Reported measurements

compound, source, density [g/cm³]
"LaCl3 (hexagonal, Ce-doped scintillator crystal)", lab-measured, 3.86
"Pb2(SeO4)(SO4) (olsacherite, orthorhombic, calculated from X-ray cell)", lab-measured, 6.55
"Al2SiO5 (Pnma, sillimanite)", lab-measured, 3.246
"Ca3(VO4)2 (R3c, II, trigonal)", lab-measured, 3.177
"NiSeO3(H2O)2 (P21/c, ahlfeldite, calculated from X-ray cell)", lab-measured, 3.51
"Al (commercially pure, 293 K)", lab-measured, 2.7
"Ag (specific gravity, 1807 data)", lab-measured, 10.5
"PbSO4 (anglesite, given as specific gravity)", lab-measured, 6.2
Cr3S4, lab-measured, 4.158
CaSiO3 (wollastonite), lab-measured, 2.9
Zn3(PO4)2(H2O)4 (parahopeite), lab-measured, 3.3
"BaCO3 (witherite, specific gravity)", lab-measured, 4.29
Tc (293 K), lab-measured, 11.46
"BaFe15O23 (X, 298 K)", lab-measured, 5.3
"Rb (bcc, 293 K)", lab-measured, 1.532
CdSO4 (293 K), lab-measured, 4.691